composition, source, unit cell
"WO3 (monoclinic, phase stable 290 to 623 K)", measured, "a = 7.3 Å, b = 7.54 Å, c = 7.69 Å"
"NaAlSi2O6(H2O) (Ia-3d, analcime)", measured, a = 13.71 Å
Nd2(SO4)3(H2O)8 (298 K), measured, a = 13.65 Å
"YNi2B2C (I4/mmm, 100 K)", measured, "a = 3.53 Å, c = 10.55 Å"
"Tl0.8Cu0.2Ba2Ca3Cu4O12 (film, 1234, oxygen-deficient)", measured, c = 18.74 Å
K2Ce(NO3)5(H2O)2, measured, "a = 11.24 Å, b = 21.42 Å, c = 12.3 Å"
CeVO4 (tetragonal), measured, "b = 7.41 Å, c = 6.51 Å"
BaFe12O19 (M-type hexagonal ferrite), measured, "a = 5.89 Å, c = 23.18 Å"
Ho2(SO4)3 (orthorhombic), measured, "a = 12.55 Å, b = 9.07 Å"
"Pb2Rh (I4/mcm, CuAl2 type (C16))", measured, "a = 6.65 Å, c = 5.85 Å"
"Fe2O3 (maghemite (γ), tetragonal)", measured, a = 8.34 Å
"W2N (γ, cubic)", measured, a = 4.13 Å
GaAs (4 K), measured, a = 5.65 Å
"Ba8Al14Si32 (Pm-3n, type I clathrate)", measured, a = 10.6 Å
"Fe (Fm-3m, γ, fcc, phase stable above 912 C)", measured, a = 3.65 Å
"Na3Fe(SO4)3(H2O)3 (P-3, ferrinatrite)", measured, "a = 15.57 Å, c = 8.67 Å"